Values from experiment

K2Cr2O7 (triclinic) by measurement -> formation enthalpy -2070 kJ/mol
GeSb8Te13 (layered tetradymite-like, silver-saturated, extrapolated from 455-505 K, 298 K) by measurement -> formation enthalpy -248 kJ/mol
NaNH2 (298 K) by measurement -> formation enthalpy -124 kJ/mol
WBr2O by measurement -> formation enthalpy -557 kJ/mol
K2HgI4 by measurement -> formation enthalpy -775 kJ/mol
VO (Fm-3m, NaCl type) by measurement -> formation enthalpy -420 kJ/mol
MgF2 (298 K) by measurement -> formation enthalpy -1100 kJ/mol
TiBr2 (298 K) by measurement -> formation enthalpy -407 kJ/mol
Al2O3 (from enthalpy of combustion of the metal) by measurement -> formation enthalpy -1680 kJ/mol
Cr2O3 (rhombohedral, 298 K) by measurement -> formation enthalpy -1140 kJ/mol
NiOOH(H2O) (β, 298 K) by measurement -> formation enthalpy -676 kJ/mol
ZnSe (α, 298 K) by measurement -> formation enthalpy -183 kJ/mol
Ni2Si (298 K) by measurement -> formation enthalpy -141 kJ/mol
PrOCl (298 K) by measurement -> formation enthalpy -1010 kJ/mol
HBO2 (monoclinic) by measurement -> formation enthalpy -794 kJ/mol
Ca3N2 (cubic, 298 K) by measurement -> formation enthalpy -439 kJ/mol
Ce(NO3)3(H2O)6 (triclinic) by measurement -> formation enthalpy -3060 kJ/mol
B10H14 (298 K) by measurement -> formation enthalpy -30 kJ/mol
CaFeSi2O6 (C2/c, hedenbergite, 298 K) by measurement -> formation enthalpy -2840 kJ/mol
MnTiO3 (hexagonal, 298 K) by measurement -> formation enthalpy -1360 kJ/mol
CdSiO3 (monoclinic, 298 K) by measurement -> formation enthalpy -1190 kJ/mol
NaAl3Si3O10(OH)2 (paragonite (ordered), 298 K) by measurement -> formation enthalpy -5950 kJ/mol
ZrO2 (298 K) by measurement -> formation enthalpy -1090 kJ/mol
KCl (298 K) by measurement -> formation enthalpy -437 kJ/mol